Task: give the experimental result for CuI (223 K).
Answer: transition pressure 1.5259 GPa